Laboratory data

Measurements on Si3N4 (β) yield a unit cell of a = 7.59 Å, c = 2.9 Å.
Measurements on HoN yield a unit cell of a = 4.87 Å.
Measurements on O2BF4 (orthorhombic) yield a unit cell of a = 8.777 Å, b = 5.581 Å, c = 7.036 Å.
Measurements on Ca2UO2(CO3)3(H2O)11 (liebigite) yield a unit cell of a = 16.71 Å, b = 17.55 Å, c = 13.79 Å.
Measurements on Gd(OH)3 (P63/m, hexagonal) yield a unit cell of a = 6.3 Å, c = 3.61 Å.
Measurements on Tl2Ba2Ca2Cu3O10 (I4/mmm, O10+delta) yield a unit cell of a = 3.85 Å, c = 35.88 Å.
Measurements on Ni3Ta (polycrystal, monoclinic, phase within multiphase Ni-Al-Ta alloy, dissolves about 2-3 at.% Al) yield a unit cell of b = 4.523 Å.
Measurements on Pb4Tl(PO4)3 (apatite) yield a unit cell of a = 9.82 Å, c = 7.37 Å.
By experiment, one obtains for CeFeSi2 (CeNiSi2 type) a unit cell of a = 4.094 Å, b = 16.054 Å, c = 4.031 Å.
By experiment, one obtains for Tl2Ba2Ca2Cu3O10 a unit cell of a = 3.85 Å, c = 35.6 Å.
Measurements on Bi2Sr2Ca2Cu3O10 (Bi-2223, modulation neglected, Amaa setting) yield a unit cell of a = 5.411 Å, b = 5.42 Å, c = 37.29 Å.
Measurements on Ca10B6C2N10 (cubic) yield a unit cell of a = 7.398 Å.
By experiment, one obtains for Ga (orthorhombic, 298 K) a unit cell of a = 4.523 Å, b = 7.661 Å, c = 4.524 Å.
By experiment, one obtains for Rb0.35Cs2.65C60 (298 K) a unit cell of a = 14.7 Å.
Measurements on PaO2.33 (tetragonal) yield a unit cell of a = 5.425 Å, c = 5.568 Å.
By experiment, one obtains for TbPdTl (P-62m, Fe2P type) a unit cell of a = 7.751 Å, c = 3.771 Å.
Measurements on CdSeO4(H2O)2 yield a unit cell of a = 10.48 Å, b = 10.76 Å, c = 9.42 Å.
Measurements on AlB2 (P6/mmm, C32) yield a unit cell of a = 3.01 Å, c = 3.25 Å.
Measurements on GeBi4Te7 (P-3m1, GeSb4Te7 type, trigonal) yield a unit cell of c = 24.11 Å.
By experiment, one obtains for Ba3Zn0.1Co0.9NbTaO9 (ceramic, perovskite) a unit cell of a = 5.775 Å, c = 7.087 Å.
Measurements on BaTiO3 (Pm-3m, cubic perovskite, 473 K) yield a unit cell of a = 4.02 Å.
Measurements on NaY(SO4)2(H2O) (P3221, powder) yield a unit cell of a = 6.828 Å, c = 12.708 Å.
By experiment, one obtains for Mn5(PO4)2(OH)4 (arsenoclasite type) a unit cell of a = 9.11 Å, b = 18.032 Å, c = 5.692 Å.
By experiment, one obtains for LiMnO2 (monoclinic) a unit cell of a = 5.439 Å, b = 2.808 Å, c = 5.388 Å.